Reported measurements

formula, source, work function [eV]
U, measured, 3.4
Ga, measured, 4.3
"Gd2O3 (film, coating on metal, extrapolated to 0 K from linear high-temperature fit)", measured, 2.1
"Al (clean surface in vacuum, average value)", measured, 4.3
"Al ((110) face, fcc)", measured, 4.3
ZnO, measured, 4.7
Sn (mean of scattered literature measurements), measured, 4.1